Reported measurements

Task: give the experimental result for InSb (at 632 nm, 298 K).
Answer: refractive index 4.2

Task: give the experimental result for Si3N4 (amorphous, at 1240 nm, noncrystalline).
Answer: refractive index 2

Q: What refractive index has been measured for Fe2(SO4)3(H2O)9 (at 671 nm, coquimbite, in the basal plane)?
A: 1.5.

Q: What refractive index has been measured for KMg3AlSi3O10F2 (at 589 nm, fluorophlogopite, synthetic mica, middle principal value)?
A: 1.5.

Task: give the experimental result for ZnS (F-43m, at 535 nm, sphalerite).
Answer: refractive index 2.4

Task: give the experimental result for Fe2(SO4)2(OH)2(H2O)3 (at 589 nm, metahohmannite, least principal value).
Answer: refractive index 1.7

Q: What refractive index has been measured for Re (at 729 nm, in the basal plane)?
A: 3.4.

Task: give the experimental result for SiO2 (at 687 nm, quartz, in the basal plane).
Answer: refractive index 1.5

Q: What refractive index has been measured for Al4Ta3O13OH (at 589 nm, simpsonite, along c)?
A: 2.

Q: What refractive index has been measured for As10.7Ge32.9S56.4 (amorphous, film, at 632.8 nm, unexposed film)?
A: 2.4.

Q: What refractive index has been measured for BaTe (at 656 nm)?
A: 2.4.

Task: give the experimental result for Al2Si2O5(OH)4 (at 589 nm, kaolinite, greatest principal value).
Answer: refractive index 1.6

Q: What refractive index has been measured for SrBr2(H2O)6 (at 589 nm, middle principal value)?
A: 1.6.

Task: give the experimental result for CuAl6(PO4)4(OH)8(H2O)4 (at 589 nm, turquoise).
Answer: refractive index 1.6

Q: What refractive index has been measured for Pt(NH3)2Cl2(OOH)2 (middle principal value)?
A: 1.7.

Task: give the experimental result for MgSO4(H2O)7 (at 589 nm, epsomite, least principal value).
Answer: refractive index 1.4

Q: What refractive index has been measured for HIO3 (at 580 nm, α, middle principal value, 293 K)?
A: 2.

Task: give the experimental result for Ca2Mg2Fe4Al4Si2O20 (at 589 nm, dorrite, natural sample, Mg-poor and Fe-rich versus ideal, least principal value).
Answer: refractive index 1.8

Task: give the experimental result for Te (at 590 nm, A8, in the basal plane).
Answer: refractive index 2.7

Q: What refractive index has been measured for VO2 (film, at 633 nm, semiconducting state, 298 K)?
A: 3.6.

Q: What refractive index has been measured for In (film, at 650 nm, 295 K)?
A: 0.9.

Q: What refractive index has been measured for AgI (at 589 nm, cubic)?
A: 2.2.

Q: What refractive index has been measured for InP (approximate)?
A: 3.2.

Q: What refractive index has been measured for MnCl2(H2O)2 (at 589 nm, least principal value, 298 K)?
A: 1.6.